ZnS (at 1000 nm, uniaxial crystal, along c) was studied experimentally, and its refractive index equals 2.3.
NaH2AsO4(H2O) (at 589 nm, anisotropic crystal) was studied experimentally, and its refractive index equals 1.6.
As measured, Na3MnPO4CO3 (at 589 nm, least principal value) is found to have a refractive index of 1.5.
As measured, KCa4FSi8O20(H2O)8 (at 589 nm, apophyllite, in the basal plane) is found to have a refractive index of 1.5.
Au (film, at 200 nm, thin film deposited in vacuum) was studied experimentally, and its refractive index equals 1.4.
CaAl2Si2O8 (at 589 nm, orthorhombic, synthetic, middle principal value) was studied experimentally, and its refractive index equals 1.6.
As measured, GaAs0.75P0.25 (polycrystal, at 1030 nm, Se- or Te-doped, n~1e18 cm-3, 87 K) is found to have a refractive index of 3.3.
As measured, TiO2 (Pbca, at 589 nm, brookite, single listed value) is found to have a refractive index of 2.6.
Si3N4 (amorphous, film, at 632.8 nm, LPCVD at 800 C, about 5 at.% H) was studied experimentally, and its refractive index equals 2.
Al2SiO5 (at 589 nm, orthorhombic) was studied experimentally, and its refractive index equals 1.7.
As measured, ZnSe (transparent region) is found to have a refractive index of 2.5.
MgF2 (ceramic, at 9000 nm, hot pressed) was studied experimentally, and its refractive index equals 1.2.
PbO (at 670.8 nm, litharge, in the basal plane) was studied experimentally, and its refractive index equals 2.7.
CdSe (at 1060 nm, hexagonal (6mm), in the basal plane, 293 K) was studied experimentally, and its refractive index equals 2.5.
Al3(UO2)(PO4)3(OH)2(H2O)13 (P21/c, at 589 nm, moreauite, least principal value) was studied experimentally, and its refractive index equals 1.5.
As measured, Y2O3 (film, at 550 nm, mean of prebaked and postbaked) is found to have a refractive index of 1.8.